Reported measurements

When KFe4(OH)4(AsO4)3(H2O)8 (pharmacosiderite) is measured, the Néel temperature is 6 K. When Cr0.3Pd0.7 (approximate) is measured, the Néel temperature is 44 K. When DySe (Fm-3m, rocksalt) is measured, the Néel temperature is 35 K. When HoMnO3 (hexagonal, Mn sublattice ordering) is measured, the Néel temperature is 72 K. When UAs (Fm-3m, rock-salt) is measured, the Néel temperature is 126 K. When YBa2Cu2.94Fe0.06O6.3 (approximate; upper transition, k=[1/2,1/2,0]; reorders at lower T) is measured, the Néel temperature is 440 K. When La2CuO4 is measured, the Néel temperature is 304 K. When La0.5Ca0.5MnO3 (on cooling, ferromagnetic to charge-ordered antiferromagnetic, approximate) is measured, the Néel temperature is 160 K. When ErFeO3 (orthoferrite) is measured, the Néel temperature is 636 K. Researchers measured GeNi2O4 (Fd-3m, spinel, lower of two successive transitions) and found that its Néel temperature is 11.43 K. Researchers measured BaFe2As2 (Fe sublattice ordering, undoped parent) and found that its Néel temperature is 143 K. Researchers measured NiNb2O6 (Pbcn, columbite) and found that its Néel temperature is 5.7 K. Researchers measured BiFeO3 (approximate) and found that its Néel temperature is 643 K. When Cr2Se3 (rhombohedral, NiAs-based with ordered Cr vacancies) is measured, the Néel temperature is 43 K. Researchers measured Mn and found that its Néel temperature is 96 K. Researchers measured Mn0.3Cr0.7Sb and found that its Néel temperature is 500 K. When CuF2 is measured, the Néel temperature is 68.7 K. Researchers measured MnBi2Te4 and found that its Néel temperature is 24 K. When NaV3(SO4)2(OH)6 (jarosite) is measured, the Néel temperature is 33 K. Researchers measured YBa2Cu2.86Al0.14O6.25 (plane Cu2 ordering (TN1)) and found that its Néel temperature is 404 K. When RbMnF3 is measured, the Néel temperature is 83.064 K. Researchers measured K2FeO4 (approximate) and found that its Néel temperature is 5 K. When RbO2 is measured, the Néel temperature is 15 K. When Ho3Al5O12 is measured, the Néel temperature is 0.8 K. When RbFeF3 is measured, the Néel temperature is 100.5 K. When ErNi2Si2 is measured, the Néel temperature is 3 K. When EuTiO3 is measured, the Néel temperature is 5.1 K. Researchers measured CuO (monoclinic, from 111Cd probe) and found that its Néel temperature is 224 K. When NiBr2 (upper of two magnetic transitions) is measured, the Néel temperature is 52 K. When NdNi2B2C is measured, the Néel temperature is 5 K. Researchers measured ErBa2Cu3O7 (rare-earth sublattice ordering, independent of oxygen content) and found that its Néel temperature is 0.5 K. Researchers measured Fe3Al2Si3O12 (Ia-3d, almandine garnet) and found that its Néel temperature is 7.5 K.